compound, source, bond length [Å]
"Ca2PbAlF9 (mean, 8-coordinate Ca1 site, for Ca-F)", experimental, 2.4
"SiO2 (silicalite (orthorhombic), average over sites, for Si-O)", experimental, 1.6
"CuBr (four-coordinate structure, for Cu-Br)", experimental, 2.5
"Mg3(SiO4)F1.8(OH)0.2 (Pnma, norbergite, mean over SiO4 tetrahedron, for Si-O)", experimental, 1.6
"AgSbS2 (miargyrite, shorter of two listed distances, for Ag-S)", experimental, 2.4
"AlMn2B2 (Cmmm, AlMn2B2 type, for Mn-B)", experimental, 2.2
"AlP (zincblende, for Al-P, 298 K)", experimental, 2.4
"Na2S2O4 (P2/c, for S-S)", experimental, 2.4
"Cu3(ZrF7)2(H2O)16 (bridging F, shorter, for Zr-F)", experimental, 2.2
"Ac (for Ac-Ac, 298 K)", experimental, 3.8
"Au (fcc, for Au-Au)", experimental, 2.9
"Cu3PS2.36Se1.64 (P to mixed chalcogen site 1, for P-(S,Se))", experimental, 2.1
"In2CoS4 (Fd-3m, spinel, for In-S)", experimental, 2.5
"MnF3 (middle of three Jahn-Teller distorted pairs, for Mn-F)", experimental, 1.9
"Ru(SO3H)2(NH3)4 (P21/c, for Ru-S)", experimental, 2.3
"MoO2 (monoclinic distorted rutile, shorter of two alternating Mo-Mo distances, for Mo-Mo)", experimental, 2.5
"LiKNa2Fe2Ti2Si8O24 (neptunite, mean over octahedral Li-O distances, for Li-O)", experimental, 2.1
"As4S4 (realgar, for As-As)", experimental, 2.5
"Zn (hcp, for Zn-Zn)", experimental, 2.7
"AgO (monoclinic, for Ag-O)", experimental, 2
"Na2Co5Mo4Cl4O16 (C2/m, shortest of several, Mo(2) site, for Mo-O)", experimental, 1.7
"Sr2P2O7 (α, average, bridging O, for P-O)", experimental, 1.6
"Na2ZrSi2O7 (P-1, triclinic, shortest of several distances, for Na-O)", experimental, 2.2
"GaMo4S8 (F-43m, for Ga-S)", experimental, 2.3
"MgI2 (P-3m1, CdI2 type, for Mg-I)", experimental, 2.9
"Bi3Mn4O12(NO3) (P3, powder, Bi(3)-O(3), short bonds, for Bi-O)", experimental, 2.1
"SiO2 (amorphous, approximate value, for Si-O)", experimental, 1.6
"Pu (δ, fcc, for Pu-Pu, 586 K)", experimental, 3.3
"(NH4)2Pt(CN)4(H2O)2 (intrachain Pt-Pt spacing, for Pt-Pt)", experimental, 3.3
"Ca1.05Mg0.27Fe0.63Mn0.05(CO3)2 (R-3, ankerite, for Ca-O)", experimental, 2.4
"RuS2 (Pa-3, pyrite type, for Ru-S)", experimental, 2.4
"Li3PO4 (average P-O bond length, for P-O)", experimental, 1.5